Laboratory data

- Ag (film, at 600 nm, freshly evaporated mirror coating): reflectance (experimental) 98.1 %